Measured properties

In the laboratory, Al (commercially pure aluminium) shows a thermal conductivity of 234 W/(m K).
According to lab measurements, Sr5(PO4)3F has a thermal conductivity of 2 W/(m K).
According to lab measurements, NaF (cubic, 250 K) has a thermal conductivity of 22 W/(m K).
According to lab measurements, Ge (300 K) has a thermal conductivity of 59.8 W/(m K).
According to lab measurements, Ti (polycrystal, commercially pure, ASTM grade 4, 698 K) has a thermal conductivity of 17.3 W/(m K).
According to lab measurements, LaFe3CoSb12 (filled skutterudite, 298 K) has a thermal conductivity of 1.6 W/(m K).
According to lab measurements, W3Nb14O44 (ceramic, approximate, nearly constant over range, fully dense, 373 to 1273 K) has a thermal conductivity of 1.85 W/(m K).
According to lab measurements, Ti0.95Hf0.05NiSn (F-43m, half-Heusler, as cast, total, 298 K) has a thermal conductivity of 5.3 W/(m K).
According to lab measurements, C (monolayer, graphene, CVD-grown, approximate, in the basal plane) has a thermal conductivity of 2500 W/(m K).
In the laboratory, C (graphite, pyrolytic graphite, in the basal plane, 1000 K) shows a thermal conductivity of 534 W/(m K).
In the laboratory, GaAs shows a thermal conductivity of 46.05 W/(m K).
In the laboratory, NaCl (rock salt, 273 to 303 K) shows a thermal conductivity of 5.86 W/(m K).
According to lab measurements, LiIO3 (α, along c) has a thermal conductivity of 0.65 W/(m K).
According to lab measurements, NbC0.710 (293 K) has a thermal conductivity of 9 W/(m K).
According to lab measurements, CaCO3 (calcite, along c, 273 K) has a thermal conductivity of 5.44 W/(m K).
According to lab measurements, TiO2 (P42/mnm, rutile, in the basal plane, 12 K) has a thermal conductivity of 1700 W/(m K).
According to lab measurements, C (graphite, 293 K) has a thermal conductivity of 140 W/(m K).
According to lab measurements, Au (500 K) has a thermal conductivity of 302.9 W/(m K).
According to lab measurements, TiO2 (373 K) has a thermal conductivity of 7.383 W/(m K).
According to lab measurements, Pb3Bi2S6 (lillianite, lattice part, 720 K) has a thermal conductivity of 0.6 W/(m K).
According to lab measurements, Er (hcp, 298 K) has a thermal conductivity of 14.5 W/(m K).
In the laboratory, Rh (873 K) shows a thermal conductivity of 125 W/(m K).
According to lab measurements, W (Im-3m, bcc, 1200 K) has a thermal conductivity of 115 W/(m K).
According to lab measurements, Ir has a thermal conductivity of 146.4 W/(m K).